Laboratory data

Q: What density has been measured for Ca5(PO4)3Cl (apatite, X-ray density)?
A: 3.185 g/cm³.

Task: give the experimental result for CaMg(CO3)2 (dolomite).
Answer: density 2.86 g/cm³

Task: give the experimental result for Sb2O3 (Fd-3m, senarmontite, X-ray density).
Answer: density 5.583 g/cm³

Task: give the experimental result for CaCO3 (ground marble or limestone).
Answer: density 2.71 g/cm³

Task: give the experimental result for Nb4AlC3 (413 MAX phase, theoretical density from lattice parameters).
Answer: density 7.09 g/cm³

Task: give the experimental result for Ta (bcc).
Answer: density 16.65 g/cm³

Task: give the experimental result for TlMnCl3 (298 K).
Answer: density 4.856 g/cm³

Task: give the experimental result for Co2F6(H2O)2 (298 K).
Answer: density 2.192 g/cm³

Q: What density has been measured for Te0.068Se0.932 (amorphous)?
A: 4.41 g/cm³.

Task: give the experimental result for W2B5.
Answer: density 13.03 g/cm³

Task: give the experimental result for Pd40Cu30Ni10P20 (amorphous, as-solidified melt-spun ribbon).
Answer: density 9.318 g/cm³

Q: What density has been measured for NaSb(OH)6 (P42/n, mopungite, calculated from X-ray cell)?
A: 3.264 g/cm³.

Task: give the experimental result for TiO2 (P42/mnm, rutile, from specific gravity).
Answer: density 4.26 g/cm³

Q: What density has been measured for Al2O3 (polycrystal, α, fibre, 20 um diameter)?
A: 3.95 g/cm³.

Task: give the experimental result for AgMnO4 (P21/c, monoclinic (H0_9)).
Answer: density 4.507 g/cm³

Q: What density has been measured for Hg3Tl4As8Sb2S20 (vrbaite)?
A: 5.4 g/cm³.